Reported measurements

By experiment, one obtains for Th0.9Ge2 (orthorhombic) a unit cell of a = 16.642 Å, b = 4.023 Å, c = 4.16 Å.

By experiment, one obtains for PrOHCO3 (P-62c) a unit cell of a = 4.146 Å, c = 4.986 Å.

By experiment, one obtains for BaAl2Si3O10(H2O)4 (P-421m, edingtonite, tetragonal, natural mineral, Ice River, minor K, Na) a unit cell of a = 9.581 Å, c = 6.526 Å.

Measurements on Ti2GeC (MAX phase) yield a unit cell of a = 3.07 Å, c = 12.93 Å.

By experiment, one obtains for LaGa0.43Sn0.39Sb2 (LaSn0.75Sb2 type, orthorhombic) a unit cell of a = 4.373 Å, b = 23.029 Å, c = 4.42 Å.

Measurements on ZnCr2O4 (Fd-3m, spinel) yield a unit cell of a = 8.32 Å.

Measurements on Na2Al2Si3O10(H2O)2 (natrolite) yield a unit cell of a = 18.3 Å, b = 18.63 Å, c = 6.6 Å.

Measurements on Rb2MnCl6 (Fm-3m, powder, K2PtCl6 type) yield a unit cell of a = 9.838 Å.

By experiment, one obtains for C (rhombohedral graphite) a unit cell of a = 2.456 Å, c = 10.044 Å.

Measurements on NdAl12O18N (hexagonal) yield a unit cell of c = 22 Å.

Measurements on VC0.83 (δ', trigonal, ordered) yield a unit cell of c = 14.43 Å.

Measurements on RhSi (P213, FeSi type (B20)) yield a unit cell of a = 4.676 Å.

Measurements on NiS2 (Pa-3, pyrite) yield a unit cell of a = 5.677 Å.

Measurements on La (Im-3m, γ, bcc, W type, phase stable above 1141 K) yield a unit cell of a = 4.265 Å.

By experiment, one obtains for ZrO2 (tetragonal) a unit cell of a = 5.09 Å, c = 5.18 Å.

Measurements on Mn (γ, tetragonal, face-centred cell, Z = 4) yield a unit cell of c = 3.533 Å.